Experimental results

GaN (film, 2e+16 carriers per cm³, p-type after low-energy electron-beam irradiation, 293 K) | lab-measured | hole mobility 8 cm²/(V s)
Te (hexagonal, 300 K) | lab-measured | hole mobility 1200 cm²/(V s)